Measured properties

Na2Al2Si3O10(H2O)2 (natrolite, mean over T1 tetrahedron, for Si-O) | measured | bond length 1.621 Å
Gd2SiO5 (P21/c, RE Oxy A type, monoclinic, mean of seven, Gd(2) site, for Gd-O) | measured | bond length 2.39 Å
ZrSe2 (CdX2 type, for Zr-Se) | measured | bond length 2.66 Å
Sr2Fe0.92V0.08MoO6 (I4/m, powder, double perovskite, shortest Sr-O(2), 4 bonds, for Sr-O, 300 K) | measured | bond length 2.703 Å
Ce3Ni6Si2 (ordered Ca3Ag8 type, for Ni-Si) | measured | bond length 2.43 Å
ReB2 (for Re-B) | measured | bond length 2.24 Å
MgF2 (P42/mnm, rutile, apical bond, two per octahedron, for Mg-F) | measured | bond length 1.982 Å
Na (for Na-Na) | measured | bond length 3.67 Å
MnTiO3 (pyrophanite, shortest of several Mn-O distances, for Mn-O) | measured | bond length 2.1 Å
NaCl (for Na-Cl) | measured | bond length 2.82 Å
BaPtLa2O5 (P4/mbm, for Ba-O) | measured | bond length 2.97 Å
CuGaInO4 (R-3m, for In-O) | measured | bond length 2.2 Å
RuSe2 (Pa-3, pyrite, for Ru-Se) | measured | bond length 2.4707 Å
CuFe2(SO4)4(H2O)6 (P21/c, ransomite, shortest S-O, S(1) site, for S-O) | measured | bond length 1.411 Å
U2NiC3 (Pnma, for C-C) | measured | bond length 1.428 Å
BaY2F8 (C2/m, shortest of four distinct distances, for Ba-F) | measured | bond length 2.718 Å
Kr (Fm-3m, fcc, extrapolated to 0 K, for Kr-Kr, 0 K) | measured | bond length 4.01 Å
SrPt4Ge12 (Im-3, filled skutterudite, shorter edge of Ge4 ring, for Ge-Ge) | measured | bond length 2.5052 Å
YCrB4 (Pbam, YCrB4 type, for Cr-B) | measured | bond length 2.22 Å
FeP4 (C2221, orthorhombic high-pressure, average, P atoms with three P neighbours, for P-P) | measured | bond length 2.24 Å
Au4Cl8 (terminal Au(III)-Cl, for Au-Cl) | measured | bond length 2.24 Å
Li (Fm-3m, fcc, for Li-Li, 78 K) | measured | bond length 3.103 Å
ThB4 (P4/mbm, ThB4 type, for B-B) | measured | bond length 1.74 Å
BN (P63/mmc, powder, hexagonal, for B-N) | measured | bond length 1.446 Å
KNO3 (R3m, III, metastable, quenched state, for N-O, 364 K) | measured | bond length 1.28 Å
Mg3Al2Si3O12 (Ia-3d, pyrope, mean over SiO4 tetrahedron, for Si-O) | measured | bond length 1.635 Å
Fe2O3 (R-3c, corundum, nearest cation-cation pair along [001], for Fe-Fe, along c) | measured | bond length 2.89 Å
MgSO4(H2O)6 (mean of six in MeO6 octahedron, for Mg-O) | measured | bond length 2.061 Å
Nd (P63/mmc, hcp, for Nd-Nd) | measured | bond length 3.63 Å
Al2O3 (R-3c, corundum, shorter of two Al-O distances, octahedral Al, for Al-O) | measured | bond length 1.86 Å
NaMnCl3 (mean metal-anion distance, for Mn-Cl) | measured | bond length 2.552 Å
CaAl2(Al2Si2)O10(OH)2 (Cc, margarite-2M1, mean over tetrahedral site T(11), about Si0.91Al0.09, for Si-O) | measured | bond length 1.623 Å